Values from experiment

Measurements on Eu2CuO4 (I4/mmm, ceramic, T', relative to EuF3; sintered 1100 C, argon annealed 885 C, for Eu, 298 K) yield an isomer shift of 0.847 mm/s.

Measurements on FeOOH (alpha, for Fe) yield an isomer shift of 0.49 mm/s.

By experiment, one obtains for EuF3 (151Eu, anhydrous, against EuF3.2H2O, for Eu) an isomer shift of -0.052 mm/s.

Measurements on CaZrTi1.6Nb0.2Fe0.2O7 (polycrystal, zirconolite, relative to metallic iron at 298 K, five-coordinate Fe3+ site, for Fe, 298 K) yield an isomer shift of 0.26 mm/s.

By experiment, one obtains for EuCoO3 (against 151Sm(SmF3) source, for Eu, 297.1 K) an isomer shift of 0.71 mm/s.

By experiment, one obtains for FeOOH (β, relative to sodium nitroprusside (SNP), for Fe) an isomer shift of 0.64 mm/s.

By experiment, one obtains for Be3Al2Si6O18 (P6/mcc, powder, beryl (emerald), against alpha-Fe; dilute Fe2+ impurity at Al site, natural Goiás emerald, for Fe, 298 K) an isomer shift of 1.1 mm/s.

Measurements on AuGa2 (against Pt source at 4.2 K, for Au) yield an isomer shift of 4.45 mm/s.

By experiment, one obtains for Au2O3(H2O) (relative to 197Pt/Pt source, liquid helium temperature, for Au) an isomer shift of 1.31 mm/s.

Measurements on Fe0.0018WO3 (relative to Fe metal, for Fe, 300 K) yield an isomer shift of 1.16 mm/s.

Measurements on Te (relative to I-125 in Cu source, for Te) yield an isomer shift of 0.67 mm/s.

Measurements on CoFeF5(H2O)7 (Fe3+ in FeF5(OH2) octahedra, relative to metallic iron at RT, for Fe, 80 K) yield an isomer shift of 0.53 mm/s.